Experimental results

## Mg6Fe2(CO3)(OH)16(H2O)4 (P63/mmc, sjögrenite, measured specific gravity)
Lab-measured results
density: 2.11 g/cm³

## Gd2Pb(SiS4)2 (powder, calculated from lattice parameters)
Lab-measured results
density: 4.663 g/cm³

## Li2Fe2(MoO4)3 (Pnma, X-ray density)
Lab-measured results
density: 4.19 g/cm³

## MgSO4KCl(H2O)3 (kainite, specific gravity of natural mineral)
Lab-measured results
density: 2.1 g/cm³

## Pb5(VO4)3Cl (vanadinite, specific gravity of mineral)
Lab-measured results
density: 6.88 g/cm³

## CeHoPbSi2S8 (trigonal, calculated from lattice parameters)
Lab-measured results
density: 4.529 g/cm³

## GdOF
Lab-measured results
density: 7.67 g/cm³

## ThB4 (tetragonal)
Lab-measured results
density: 8.54 g/cm³

## GeS2 (amorphous)
Lab-measured results
density: 2.76 g/cm³

## MgB8O13(H2O)4 (paternoite)
Lab-measured results
density: 2.11 g/cm³

## FeCl2(H2O)2 (monoclinic, 298 K)
Lab-measured results
density: 2.39 g/cm³

## Nb2GeC (P63/mmc, theoretical density from lattice parameters)
Lab-measured results
density: 7.7 g/cm³

## TaTe2
Lab-measured results
density: 9.4 g/cm³

## Cr2Nb (P63/mmc, C14)
Lab-measured results
density: 7.6 g/cm³

## Ga4SnS7 (monoclinic, calculated from X-ray cell)
Lab-measured results
density: 3.757 g/cm³

## Hg0.7Cd0.2Zn0.1S (saukovite, cubic, directly measured density, later determination)
Lab-measured results
density: 6.8 g/cm³

## KCr(SO4)2(H2O)12 (alum, 298 K)
Lab-measured results
density: 1.826 g/cm³

## Ti2O3
Lab-measured results
density: 4.49 g/cm³

## Zn
Lab-measured results
density: 7.05 g/cm³

## Cr4B
Lab-measured results
density: 6.2 g/cm³

## Ba2Co2Fe12O22 (Y-type hexaferrite)
Lab-measured results
density: 5.4 g/cm³

## Zn (specific gravity, water at 0 C = 1)
Lab-measured results
density: 7.2 g/cm³

## Ge (73 K)
Lab-measured results
density: 5.34 g/cm³

## NH4CaGa(OH)6Mo6O18(H2O)10 (powder, orthorhombic)
Lab-measured results
density: 3.24 g/cm³

## H2O (I41/amd, ice VIII, data reduced to 1 atm, 110 K)
Lab-measured results
density: 1.49 g/cm³

## (NH4)2PdCl4 (tetragonal, 298 K)
Lab-measured results
density: 2.17 g/cm³

## Al2(PO4)(OH)3(H2O) (Pna21, senegalite, measured specific gravity)
Lab-measured results
density: 2.552 g/cm³

## Ba2NaNb5O15 (Cmm2, orthorhombic, tungsten bronze type)
Lab-measured results
density: 5.4076 g/cm³

## ZrH2 (I4/mmm, tetragonal)
Lab-measured results
density: 5.616 g/cm³

## UO4(H2O)4 (studtite, calculated from X-ray cell)
Lab-measured results
density: 3.64 g/cm³

## Be (isotropic)
Lab-measured results
density: 1.87 g/cm³

## Cu3P (Cu3As type, hexagonal)
Lab-measured results
density: 7.15 g/cm³